Laboratory data

Ba2Fe6O11 | measured | Néel temperature 488 K